Reported measurements

In the laboratory, Mn(NO3)2(H2O)3 shows a melting point of 35.5 °C.
According to lab measurements, Ca2MgSi2O7 (akermanite, congruent) has a melting point of 1451 °C.
According to lab measurements, Ge0.833Sn0.167Te (congruent, minimum of liquidus and solidus) has a melting point of 700 °C.
In the laboratory, Fe2Zr shows a melting point of 1645 °C.
According to lab measurements, Tl2SnSe3 (congruent) has a melting point of 472 °C.
According to lab measurements, MnP (orthorhombic) has a melting point of 1193 °C.
According to lab measurements, KVO3 (Pbcm, orthorhombic, congruent) has a melting point of 520 °C.
According to lab measurements, HfC has a melting point of 3930 °C.